| compound | optical gap [eV], measured |
|---|---|
| ZnSe (film, cubic, direct-transition plot, layer in ZnSe/Ag2S bilayer, optical transmission) | 2.6 |
| Cr2O3 (film, direct, sputtered at 150 C, annealed at 500 C, UV-vis Tauc plot) | 3.0 |
| Zn0.7Mg0.3O (P63mc, film, wurtzite, 300 K) | 4.1 |
| Mg0.37Zn0.63O (P63mc, film, wurtzite, epitaxial on (0001) sapphire) | 4.3 |
| InN (film, direct, a-plane film grown at 500 C, n-type, lowest carrier density, optical absorption) | 0.7 |
| ZnSiP2 (295 K) | 2.2 |
| V2O5 (film, direct allowed fit, crystalline sputtered film, Tauc plot) | 2.9 |
| In2O3 (film, undoped, sol-gel film) | 3.8 |
| CdSe (film, direct, solution grown film, optical absorption) | 1.7 |
| Cu0.1750In0.3305S0.1105Se0.3840 (film, chalcopyrite, direct, nanocrystalline 5-11 nm, p-type, off-stoichiometric EDAX composition, Tauc plot) | 1.4 |
| Ti0.92Nb0.08O2 (I41/amd, film, anatase, direct allowed extrapolation, polycrystalline, carrier density 2.3-4.0e20 cm-3, transmittance and reflectance) | 3.5 |
| GeTe2 (amorphous, film, as-deposited by vacuum evaporation, Tauc plot) | 0.8 |
| Cs3Sb2Br9 | 2.3 |
| AgInSe2 (film, chalcopyrite, direct allowed, evaporated at 573 K substrate, 14 nm crystallites, optical absorption) | 1.2 |
| CdSe0.45Te0.55 (film, hexagonal, Tauc plot from transmittance) | 1.2 |
| InBi0.025As0.105Sb0.870 (film, epilayer on GaAs, direct-gap absorption fit, optical absorption, 298 K) | 0.1 |